Reported measurements

As measured, Cs2Mn(SO4)2(H2O)6 (P21/c, at 589.3 nm, Tutton salt, greatest principal value, 298 K) is found to have a refractive index of 1.5.

As measured, K2CrO4 (Pnma, at 589 nm, H1_6, middle principal value) is found to have a refractive index of 1.7.

Ce(NO3)3(H2O)6 (at 589 nm, greatest principal value) was studied experimentally, and its refractive index equals 1.6.

As measured, CaTh(PO4)2 (P21, at 589 nm, brabantite, natural mineral, middle principal value) is found to have a refractive index of 1.7.